Experiments find that ZrS3 (ZrSe3 type, diffuse reflectance spectroscopy) has an optical gap of 1.91 eV. Experiments find that Ga2O3 (β, absorption edge for E parallel to b, undoped (001) crystal, along b, 298 K) has an optical gap of 4.7 eV. Experiments find that CdSn3Te4 (Fm-3m, film, rock salt, direct, approximate, optical transmission, 298 K) has an optical gap of 0.8 eV. Experiment gives TiO2 (amorphous, film, direct Tauc fit, spin-coated, annealed at 300 C, porous, Tauc plot) an optical gap of 3.79 eV. Experiments find that In2O3 (Ia-3, film, 8.6e+20 carriers per cm³, bixbyite, doped with 10 wt% SnO2, Burstein-Moss shifted, optical transmission) has an optical gap of 4.17 eV. Experiment gives AlSb (F-43m, zincblende, 300 K) an optical gap of 1.49 eV. Experiment gives BiNbO4 (Pnma, powder, orthorhombic, solution method, 114 nm average particle size, diffuse reflectance) an optical gap of 2.95 eV. Experiments find that Mg0.10Zn0.90O (P63mc, film, wurtzite, transmittance Tauc plot) has an optical gap of 3.58 eV.